By experiment, one obtains for SnS2 (n-type, vapor transport, annealed 500 C in sulfur, 298 K) an electron mobility of 46 cm²/(V s).
Measurements on Sn (Fd-3m, α, peak value, 4.2 K) yield an electron mobility of 80800 cm²/(V s).
By experiment, one obtains for Ga0.47In0.53As (film, high-purity n-type, 6 um epitaxial layer on InP, 77 K) an electron mobility of 48000 cm²/(V s).
Measurements on SiC (F-43m, film, 2.9e+15 carriers per cm³, 3C, undoped n-type CVD epilayer on Si(100), Hall, 298 K) yield an electron mobility of 388 cm²/(V s).
By experiment, one obtains for Zn57Mg34Y9 (quasicrystal, low-temperature limit, single-band analysis, Hall) an electron mobility of 20 cm²/(V s).
By experiment, one obtains for ZnO (film, 1.2e+17 carriers per cm³, n-type, MBE film on c-sapphire with annealed MgO buffer, Hall, 298 K) an electron mobility of 120 cm²/(V s).
Measurements on ZnO (film, 4.6e+19 carriers per cm³, undoped n-type, sputtered on p-GaN/Al2O3, Hall, 298 K) yield an electron mobility of 7.4 cm²/(V s).
Measurements on Ga2O3 (film, 2.9e+16 carriers per cm³, β, unintentionally doped, MOCVD homoepitaxial layer on (010), Hall, 298 K) yield an electron mobility of 150 cm²/(V s).